Measured properties

Researchers measured PbF2 (298 K) and found that its heat capacity is 74.15 J/(mol K). When Rh (Fm-3m, fcc, 293 K) is measured, the heat capacity is 24.6 J/(mol K). When MgSiO3 (I, 298.15 K) is measured, the heat capacity is 81.927 J/(mol K). When CaSO4(H2O)2 (C2/c, gypsum, 298 K) is measured, the heat capacity is 186.02 J/(mol K). When Al2O3 (R-3c, corundum, 282 to 371 K) is measured, the heat capacity is 84.3 J/(mol K). When MgAl2O4 (Fd-3m, spinel, 298 K) is measured, the heat capacity is 115 J/(mol K). When Pd (fcc, 293 K) is measured, the heat capacity is 26.1 J/(mol K). Researchers measured Li (Im-3m, bcc, 293 K) and found that its heat capacity is 22.94 J/(mol K). When CaTiSiO5 (298.15 K) is measured, the heat capacity is 139 J/(mol K). Researchers measured TiB2 (298.15 K) and found that its heat capacity is 45.6 J/(mol K). When Na2SO4(H2O)10 is measured, the heat capacity is 575.2 J/(mol K). Researchers measured Pb2P2O7 (P-1, 298.15 K) and found that its heat capacity is 202 J/(mol K).